Reported measurements

Task: give the experimental result for LiNbO3 (indirect, approximate, varies with stoichiometry).
Answer: band gap 3.8 eV

Task: give the experimental result for ZnO (P63mc, wurtzite, direct, low temperature, transmission and reflectivity).
Answer: band gap 3.4 eV

Q: What band gap has been measured for PbTe (low temperature, value not stated; from injection laser data)?
A: 0.2 eV.

Task: give the experimental result for Ga2O3 (β).
Answer: band gap 4.8 eV

Task: give the experimental result for ZrO2 (tetragonal).
Answer: band gap 5.8 eV

Q: What band gap has been measured for BN (hexagonal, approximate value)?
A: 6.0 eV.

Q: What band gap has been measured for GaSb (300 K)?
A: 0.7 eV.

Q: What band gap has been measured for Sr3Se(GeOSe3) (orthorhombic)?
A: 3.5 eV.